formula & method & unit cell \\
\hline
YbFeZnO4 (R-3m, (1,1)-type) & experiment & c = 25.28 Å \\
Be (hex) & experiment & a = 2.286 Å, c = 3.584 Å \\
LuCl3 (monoclinic) & experiment & a = 6.72 Å, b = 11.6 Å, c = 6.39 Å \\
Sr2Nb2O7 (orthorhombic) & experiment & a = 3.97 Å, b = 26.86 Å, c = 5.72 Å \\